Reported measurements

Experiments find that Am (P63/mmc, powder, double hexagonal close-packed) has a unit cell of a = 3.474 Å, c = 11.25 Å. Experiments find that PbO(H2O) (orthorhombic) has a unit cell of a = 14.08 Å, b = 5.71 Å, c = 8.7 Å. Experiment gives BaYYbF8 a unit cell of a = 6.945 Å, b = 10.471 Å, c = 4.247 Å. Experiments find that Pb1.46Bi8.36S14 (V-1, pavonite homologue N=2) has a unit cell of a = 13.25 Å, b = 4.03 Å, c = 12.04 Å. Experiments find that SmRu2 (Fd-3m, cubic Laves phase, MgCu2 type) has a unit cell of a = 7.58 Å. Experiment gives Ba7Nb3.8Mo1.2O20.1 (P-3m1, powder, 7H polytype, hydrated, 298 K) a unit cell of a = 5.865 Å, c = 16.53 Å. Experiments find that Pu (β, body-centered monoclinic, 463 K) has a unit cell of a = 9.284 Å, b = 10.463 Å, c = 7.859 Å. Experiments find that MnFe2O4 (Fd-3m, jacobsite, spinel, 298 K) has a unit cell of a = 8.499 Å. Experiment gives Cd4GeSe6 (monoclinic) a unit cell of a = 12.847 Å. Experiments find that KCuF3 (I4/mcm) has a unit cell of a = 5.857 Å, c = 7.849 Å. Experiment gives SrMnF5(H2O) a unit cell of a = 5.108 Å, b = 7.92 Å, c = 6.106 Å. Experiment gives AlN (film, epitaxial on Si(111), 140 PMOCVD cycles) a unit cell of a = 3.13 Å, c = 4.97 Å.